Reported measurements

## V (2p3/2, for V)
Measured results
core-level binding energy: 512.15 eV

## KI (3d3/2, for I)
Measured results
core-level binding energy: 630 eV

## PrH2.1 (3d5/2, for Pr)
Measured results
core-level binding energy: 933.2 eV

## Ho (4d3/2, for Ho)
Measured results
core-level binding energy: 160 eV